Laboratory data

When Al6(BO3)5F3 (at 589 nm, jeremejevite, mean index) is measured, the refractive index is 1.64.
Researchers measured K2(UO2)2(Si2O5)3(H2O)4 (at 589 nm, weeksite) and found that its refractive index is 1.603.
Researchers measured Al2SiO5 (Pnnm, at 589 nm, andalusite, greatest principal value) and found that its refractive index is 1.642.
When SbBr3 (at 589 nm) is measured, the refractive index is 1.74.
Researchers measured Fe(SO4)Cl(H2O)6 (P21/c, at 589 nm, xitieshanite, least principal value) and found that its refractive index is 1.536.
Researchers measured ZnSe (at 12000 nm) and found that its refractive index is 2.39.
Researchers measured CdS (P63mc, at 10000 nm, wurtzite, along c) and found that its refractive index is 2.3.
Researchers measured GaP (at 600 nm) and found that its refractive index is 3.35.
When Cs2Ce(NO3)6 (at 589 nm, least principal value) is measured, the refractive index is 1.659.
Researchers measured NaNH2SO3 (at 589 nm, least principal value) and found that its refractive index is 1.494.
Researchers measured CaCO3 (R-3c, at 589 nm, calcite, greatest principal value) and found that its refractive index is 1.658.
When SrMoO4 (I41/a, Nd-doped laser crystal, in the basal plane) is measured, the refractive index is 1.872.
Researchers measured CsTm(SO4)2(H2O)4 (P21/c, at 665 nm, least principal value) and found that its refractive index is 1.534.
Researchers measured CaWO4 (at 589.3 nm, in the basal plane) and found that its refractive index is 1.9181.
When PbFe4As10O22 (P-1, at 589 nm, ludlockite, least principal value) is measured, the refractive index is 1.96.
When BaFeSi4O10 (P4/ncc, at 589 nm, gillespite, along c) is measured, the refractive index is 1.619.